Measured properties

Task: give the experimental result for Al23O27N5 (Fd-3m, spinel).
Answer: shear modulus 128 GPa

Task: give the experimental result for Pr (hexagonal).
Answer: shear modulus 13.5 GPa

Q: What shear modulus has been measured for Dy (hcp)?
A: 24.8 GPa.

Task: give the experimental result for SiO2 (amorphous, fused quartz fibre).
Answer: shear modulus 30 GPa

Task: give the experimental result for NaAlSiO4 (nepheline, natural mineral, Vishnevya Mts).
Answer: shear modulus 31.2 GPa

Task: give the experimental result for MgSiO3 (perovskite, aggregate average).
Answer: shear modulus 177 GPa

Q: What shear modulus has been measured for Ni (polycrystal, commercial purity)?
A: 74.5 GPa.

Q: What shear modulus has been measured for KNbTeO6 (ceramic, 298 K)?
A: 80.6 GPa.